Task: give the experimental result for MgO (200 K).
Answer: density 3.6 g/cm³

Q: What density has been measured for Pt0.9365Ni0.0635 (polycrystal)?
A: 21 g/cm³.

Q: What density has been measured for ThGeS (powder, tetragonal, X-ray density)?
A: 8.5 g/cm³.

Q: What density has been measured for PtS (P42/mmc, 300 K)?
A: 10 g/cm³.

Task: give the experimental result for KNO3 (saltpeter, 283.8 K).
Answer: density 2.1 g/cm³

Q: What density has been measured for SiC (3C, 298 K)?
A: 3.2 g/cm³.

Task: give the experimental result for Hf5Si3.
Answer: density 11 g/cm³

Task: give the experimental result for PbCu(SO4)(OH)2 (linarite, monoclinic, given as specific gravity).
Answer: density 5.3 g/cm³